Experimental results

ZnSiAs2 (I-42d, at 2000 nm, along c) | measured | refractive index 3.2692
SiO2 (at 630 nm, in the basal plane) | measured | refractive index 1.546
GdCl3(H2O)6 (at 589.3 nm, monoclinic, middle principal value) | measured | refractive index 1.58
Al2O3 (film, at 550 nm, deposited at 300 C) | measured | refractive index 1.63
CaSiO3 (at 589 nm, wollastonite (-1T), triclinic, middle principal value) | measured | refractive index 1.632
Zn3AgInS5 (at 1064 nm, along c, 298 K) | measured | refractive index 2.34
KPr(MoO4)2 (at 589 nm) | measured | refractive index 1.9
Ba5(PO4)3F (at 589 nm, hexagonal, along c) | measured | refractive index 1.665
BaCl2 (at 589 nm, monoclinic, least principal value, 298 K) | measured | refractive index 1.7303
NH4H2AsO4 (at 589 nm, tetragonal, in the basal plane, 298 K) | measured | refractive index 1.578
LiClO4(H2O)3 (at 532 nm, hexagonal, along c) | measured | refractive index 1.44
Al2Si4O10(OH)2 (at 589 nm, pyrophyllite, middle principal value, 298 K) | measured | refractive index 1.588
Eu3Si2O7 (at 589 nm, least principal value) | measured | refractive index 1.82
Ca2B6O11(H2O)13 (P21/c, at 589 nm, inyoite, middle principal value) | measured | refractive index 1.51
(ZrO2)0.91(Y2O3)0.09 (at 435.8 nm, cubic) | measured | refractive index 2.2224
KUO2AsO4(H2O)4 (at 589 nm, middle principal value) | measured | refractive index 1.597
LiF (approximate) | measured | refractive index 1.39
SiO2 (at 589 nm, α-tridymite, middle principal value) | measured | refractive index 1.479
CaMgPO4F (C2/c, at 589 nm, isokite, least principal value) | measured | refractive index 1.59
LiAlSi4O10 (at 589 nm, petalite) | measured | refractive index 1.502
FeSO4(H2O)7 (at 589 nm, melanterite, middle principal value, 298 K) | measured | refractive index 1.478
K2SO4 (at 589 nm, arcanite, middle principal value, 298 K) | measured | refractive index 1.495
SrF2(HF) (at 589 nm, greatest principal value) | measured | refractive index 1.472
CaSiO3 | measured | refractive index 1.61